Laboratory data

formula	density (experimental) [g/cm³]
ZrLa2S5 (Pnma, orthorhombic)	5.05